{"formula": "Fe2TiO4 (ulvöspinel, 298 K)", "source": "experimental", "formation enthalpy [kJ/mol]": -1497.5}
{"formula": "CaH2 (orthorhombic, 298 K)", "source": "experimental", "formation enthalpy [kJ/mol]": -188.7}
{"formula": "AsI3 (298 K)", "source": "experimental", "formation enthalpy [kJ/mol]": -57.32}
{"formula": "KO2 (I4/mmm, tetragonal CaC2 type, 298 K)", "source": "experimental", "formation enthalpy [kJ/mol]": -280}
{"formula": "VCl3 (298 K)", "source": "experimental", "formation enthalpy [kJ/mol]": -581}
{"formula": "SeO3 (298 K)", "source": "experimental", "formation enthalpy [kJ/mol]": -166.9}
{"formula": "Bi2S3 (Pnma, D5_8 type, 298 K)", "source": "experimental", "formation enthalpy [kJ/mol]": -149}
{"formula": "PbBr2 (298 K)", "source": "experimental", "formation enthalpy [kJ/mol]": -278}
{"formula": "ZnCO3 (smithsonite, 298.15 K)", "source": "experimental", "formation enthalpy [kJ/mol]": -812.78}
{"formula": "Be(OH)2 (amorphous, fresh precipitate, 298 K)", "source": "experimental", "formation enthalpy [kJ/mol]": -897.9}
{"formula": "Ni0.5Pt0.5 (solid solution from solid elements, 298 K)", "source": "experimental", "formation enthalpy [kJ/mol]": -9.264}
{"formula": "GdCl3", "source": "experimental", "formation enthalpy [kJ/mol]": -1005.6}